Reported measurements

Ni (film, electrodeposited, sulfamate bath, as deposited) by measurement -> density 8.93 g/cm³
Cr(NO3)3(H2O)9 (298 K) by measurement -> density 1.8 g/cm³
PuSi2 (I41/amd, ThSi2 type) by measurement -> density 9.08 g/cm³
MgSO4(H2O) (kieserite, specific gravity of mineral, 298 K) by measurement -> density 2.571 g/cm³